MgAlBO4 (at 589 nm, sinhalite, natural crystal containing some iron) | experimental | birefringence 0.038
S (at 589 nm) | experimental | birefringence 0.29
FeAl2(SO4)4(H2O)22 (at 589 nm, halotrichite) | experimental | birefringence 0.01
Na2Ca4Al10Si26O72(H2O)28 (stilbite) | experimental | birefringence 0.01
Al2SiO5 (P-1, at 589 nm, kyanite) | experimental | birefringence 0.015
Al(OH)3 (P21/c, at 589 nm, gibbsite) | experimental | birefringence 0.02
FeCO3 | experimental | birefringence 0.24
Co3(AsO4)2(H2O)8 (at 589 nm, erythrite) | experimental | birefringence 0.073